compound, source, refractive index
"Al2SiO4F2 (at 589 nm, topaz, colorless natural stone, least principal value)", measured, 1.6
"LiAlSiO4 (at 589 nm, high eucryptite, mean refractive index over directions)", measured, 1.5
"Zn2(AsO4)OH (at 589 nm, adamite, natural, reddish, Mapimi, may contain Co, middle principal value)", measured, 1.7
"Mg2MnO2(BO3) (C2/m, at 589 nm, pinakiolite, middle principal value)", measured, 2
"InP (at 14850 nm, 300 K)", measured, 3
"Na0.38Ca0.612K0.008Al1.612Si2.388O8 (at 589 nm, labradorite, natural, greatest principal value)", measured, 1.6
KBr (at 25100 nm), measured, 1.5
"(NH4)2UO2(NO3)4 (at 589 nm, middle principal value)", measured, 1.6